Values from experiment

Task: give the experimental result for Na0.62K0.006Ca0.374Al1.374Si2.626O8 (powder, low plagioclase (andesine), natural crystal).
Answer: unit cell a = 8.16 Å, b = 12.849 Å, c = 7.119 Å

Task: give the experimental result for Mg3Cd (P63/mmc, DO19).
Answer: unit cell a = 6.306 Å, c = 5.08 Å

Task: give the experimental result for Ca6La4(SiO4)6 (apatite).
Answer: unit cell a = 9.63 Å, c = 7.12 Å

Q: What unit cell has been measured for SrPd2Sb2 (P4/nmm, polycrystal, CaBe2Ge2 type, low-Tc (1.4 K) superconducting phase, minor impurity phase present, along a, 298 K)?
A: a = 4.653 Å.

Task: give the experimental result for Fe16O16(OH)12(SO4)2 (P4/m, powder, schwertmannite, poorly crystalline).
Answer: unit cell a = 10.66 Å, c = 6.04 Å

Q: What unit cell has been measured for AlN (hexagonal)?
A: a = 3.11 Å, c = 4.979 Å.

Q: What unit cell has been measured for PuOI (P4/nmm, PbFCl type)?
A: a = 4.034 Å, c = 9.151 Å.

Q: What unit cell has been measured for Li15Si4 (I-43d)?
A: a = 10.685 Å.

Task: give the experimental result for GdCrO3 (orthorhombic).
Answer: unit cell a = 5.312 Å, b = 5.514 Å, c = 7.611 Å

Task: give the experimental result for Ca10(SiO4)3(SO4)3Cl2 (chlorellestadite, hexagonal, along c).
Answer: unit cell c = 6.853 Å

Task: give the experimental result for ThC2 (β, tetragonal, high-temperature phase).
Answer: unit cell a = 4.221 Å, c = 5.394 Å

Q: What unit cell has been measured for Ni2MgIn (Fm-3m, Cu2MnAl type)?
A: a = 6.167 Å.

Q: What unit cell has been measured for Cd3V2(SiO4)3 (Ia-3d)?
A: a = 12.03 Å.

Q: What unit cell has been measured for Fe5(SO4)6(OH)2(H2O)20 (powder, copiapite)?
A: a = 7.386 Å, b = 18.592 Å, c = 7.354 Å.

Task: give the experimental result for SmSI (R-3m, rhombohedral).
Answer: unit cell a = 4.54 Å, c = 32.69 Å

Task: give the experimental result for CaZr4O9 (ϕ1).
Answer: unit cell a = 17.819 Å, b = 14.612 Å, c = 12.065 Å

Q: What unit cell has been measured for NpH2 (Fm-3m, fluorite)?
A: a = 5.343 Å.

Q: What unit cell has been measured for KB5O8(H2O)4?
A: a = 11.08 Å.

Task: give the experimental result for Pr0.75Na0.2Ag0.05MnO3 (powder, orthorhombic perovskite, 298 K).
Answer: unit cell a = 5.474 Å, b = 7.753 Å, c = 5.474 Å

Task: give the experimental result for UTl3 (fcc reflections; Cu3Au type suggested).
Answer: unit cell a = 4.675 Å

Q: What unit cell has been measured for NaLuGeO4 (olivine-like)?
A: a = 11.277 Å, b = 6.354 Å, c = 5.241 Å.

Q: What unit cell has been measured for Co0.5Fe0.5Si?
A: a = 4.458 Å.

Task: give the experimental result for MnO (rock-salt).
Answer: unit cell a = 4.45 Å

Q: What unit cell has been measured for Sc7Br12C (R3)?
A: a = 13.628 Å, c = 9.203 Å.

Q: What unit cell has been measured for Ca0.3Sr0.7CuO2 (polycrystal, phase in Li-containing Tl-1212 sample)?
A: a = 3.519 Å, b = 16.218 Å, c = 3.894 Å.

Q: What unit cell has been measured for Cs0.46Sn2.46Bi11.54Se20 (monoclinic)?
A: a = 16.1 Å, b = 4.136 Å, c = 17.077 Å.

Task: give the experimental result for MnCO3 (R-3c, calcite type).
Answer: unit cell a = 4.768 Å, c = 15.635 Å

Q: What unit cell has been measured for SnNb2Se5 (powder, nominal composition)?
A: c = 37.051 Å.

Task: give the experimental result for V5Si3 (P63/mcm, Mn5Si3 type, carbon-stabilised).
Answer: unit cell a = 7.141 Å

Q: What unit cell has been measured for CuGaMnO4 (spinel)?
A: a = 8.363 Å.

Task: give the experimental result for NaBr(H2O)2 (monoclinic).
Answer: unit cell c = 6.51 Å

Task: give the experimental result for Ca5OH(PO4)3 (P63/m, H5_7 type).
Answer: unit cell a = 9.41 Å, c = 6.91 Å